Laboratory data

When W (body-centered cubic) is measured, the work function is 4.56 eV.
Researchers measured Ti and found that its work function is 4.45 eV.